Laboratory data

[lab-measured] Er0.95Dy0.05 (conical structure): magnetic order = ferromagnetic
[lab-measured] Sc2FeIr5B2 (metamagnetic): magnetic order = antiferromagnetic
[lab-measured] PtMnSn: magnetic order = ferromagnetic
[lab-measured] CoVSb (F-43m, C1_b half-Heusler, weak, sample dependent): magnetic order = ferromagnetic